Values from experiment

By experiment, one obtains for LaSrMn0.5Co0.5O4 (powder, K2NiF4 type, Curie-Weiss fit above 600 K) a Curie-Weiss temperature of -175 K.
By experiment, one obtains for TbPt2Si2 a Curie-Weiss temperature of 58.5 K.
Measurements on FeS (P63/mmc, NiAs type (1C), fitted in high-temperature 1C phase) yield a Curie-Weiss temperature of -917 K.
By experiment, one obtains for FeSO4 (anhydrous, Curie-Weiss fit to susceptibility) a Curie-Weiss temperature of -31 K.